Values from experiment

composition	bond length (measured) [Å]
FeS (P4/nmm, mackinawite, for Fe-Fe)	2.6
KSbS2 (C2/c, for Sb-S)	2.41
NH4H2PO4 (for N-H)	1
EuMgF4 (Cmcm, for Mg-F)	1.991
(NH4)2MnF5 (Pnma, two shortest bonds of distorted octahedron, for Mn-F)	1.84
K2Mo8O16 (Mo(1)-O(8), distorted clusters, for Mo-O)	1.914
Nb (Im-3m, A2 (body-centered cubic), for Nb-Nb)	2.853
Co2SiO4 (Pnma, olivine (α), average over polyhedra, for Co-O, 298 K)	2.134
Nb6Cl14 (Cmce, M(1)-M(2) within Nb6 cluster, for Nb-Nb)	2.89
MgH2 (rutile type, four of the six M-X bonds, for Mg-H)	1.955
Bi10Co16O38 (I23, powder, gamma-Bi2O3 type, tetrahedral 2a site, for Co-O)	1.87
CsNiF3 (mean, 12-coordinated Cs site II, for Cs-F)	3.23
NaY(SO4)2 (mean over 8 neighbours, for Y-O)	2.388
NaMnCl3 (R-3, ilmenite type, shortest of the Mn-Cl distances, for Mn-Cl)	2.52
BrF5 (Cmc21, apical F of square-pyramidal molecule, for Br-F)	1.68
B (R-3m, β-rhombohedral, mean within B84 unit, for B-B)	1.83
Mn4Si7 (P-4c2, shortest of several inequivalent distances, for Si-Si)	2.443
SeZnO3 (Pnma, powder, orthorhombic perovskite, average over ZnO6 octahedron, for Zn-O, 298 K)	2.16
LaMnO3 (Pnma, orthorhombic perovskite, Mn-O(I), middle bond of distorted octahedron, for Mn-O, 4.2 K)	1.959
Ca2Nd8(SiO4)6O2 (P63/m, powder, apatite, 6h site Nd to anionic oxygen at 2a, for Nd-O, 298 K)	2.27
Fe2SiO4 (Fd-3m, spinel, octahedral site, for Fe-O)	2.138
SnO2 (P42/mnm, rutile structure, four bonds to shared edges, for Sn-O)	2.052
CrBr2 (four shorter bonds, for Cr-Br)	2.54
LaB3O6 (C2/c, shortest, three-coordinated B, for B-O)	1.31